Reported measurements

## Mg80Cu20 (amorphous, metallic glass, at 4.2 K, 4.2 K)
Measured results
resistivity: 52 μΩ cm